| formula | bulk modulus [GPa], measured |
|---|---|
| Co (hexagonal) | 190.1 |
| MgSiO3 (perovskite, isothermal, K' = 4 assumed, 298 K) | 246 |
| MnO (isothermal, from adiabatic modulus, 400 K) | 143.7 |
| Nd (α, dhcp) | 31.8 |
| Pb (293 K) | 46 |
| LiCl | 29.9 |
| Mg3Al2Si3O12 (pyrope) | 172.8 |
| CaCO3 (R-3c, calcite) | 71 |
| In (fct) | 41.1 |
| TiO2 (P42/mnm, rutile) | 209 |
| Mg0.88Fe0.12SiO3 (polycrystal, perovskite, isothermal, pressure derivative 3.9, 298 K) | 266 |
| Zn2Si2O6 (P21/c, high-pressure P21/c clinopyroxene, K0 of high-pressure phase) | 68 |
| InSe | 24 |
| NiCO3 | 131 |
| Fe (Im-3m) | 165 |
| TiO2 | 215 |
| LiBr (Fm-3m, NaCl structure, 298 K) | 25.59 |
| SiC (ceramic, α, sintered, 1273 K) | 191 |
| Yb (isothermal, 298 K) | 13.3 |
| GaP (F-43m) | 89.3 |
| Al | 76 |
| Ba | 10 |
| Fe3C (cementite, ferromagnetic state, isothermal, 300 K) | 175.4 |
| NiO (trigonal, adiabatic, Hill average, 296 K) | 173.3 |
| MgSiO3 (powder, perovskite) | 258 |
| Ne (solid) | 1 |
| SiO2 (amorphous, vitreous silica aged at 1400 C, 293 K) | 36 |
| Al2BeO4 (chrysoberyl, adiabatic, 298 K) | 240 |
| Sc (P63/mmc, hcp) | 53 |
| RbI (from single-crystal elastic constants, 220 K) | 11.5 |
| ZnO (hexagonal, Reuss value from single-crystal elastic constants, 293 K) | 143.5 |
| Mo | 271 |